Reported measurements

compound	saturation moment per atom (experimental) [μB]
Ni (fcc)	0.62
MnNiSi0.8Ge0.2 (at 20 kOe, 300 K)	0.88
Ni0.85Mn0.15 (at elevated temperature, not extrapolated to 0 K, 298 K)	0.44
Pr2Co15Fe2 (77 K)	1.7
Co2MnSi (Fm-3m, L2_1 Heusler)	1.2
CeMn2Ge2 (I4/mmm, powder, ThCr2Si2 type, at 20 kOe, 4.2 K)	0.62
Ni3Al (Pm-3m, L12)	0.058
Fe3O4 (magnetite, extrapolated to 0 K, 0 K)	0.59
Mg0.52Mn0.51Fe1.97O4.001 (290 K)	0.34
GdNi3 (probably not fully saturated)	1.6
(Fe0.4Ni0.6)4N (Pm-3m, powder, γ' perovskite-type, 80 K)	0.96
Mn4N (0 K)	0.2
DyFe10V2 (5 K)	0.52
MgFe2O4 (Fd-3m, spinel, depends on quenching temperature)	0.16
Sr2FeMoO6 (low temperature)	0.36
CrI3 (hexagonal)	0.78
Mn0.8Zn0.2Fe2O4 (spinel)	0.83
Co0.1Ni0.6Fe2.3O4 (10 K)	0.42
TbFe10Cr2 (I4/mmm, ThMn12 type, 293 K)	0.74
Mn4N (net moment per unit cell of Mn4N)	0.24
EuO (from saturation magnetisation at 0 K, 0 K)	3.5
CrO2 (derived from samples mixed with Cr2O3, 0 K)	0.69
Ga0.937Mn0.063N (P63mc, film, wurtzite, spontaneous moment per Mn, field perpendicular to c, 2 K)	0.076
GdCo5 (P6/mmm, CaCu5 type, 4.2 K)	0.27